Ca3Fe2Si3O12 (andradite garnet) by measurement -> density 3.84 g/cm³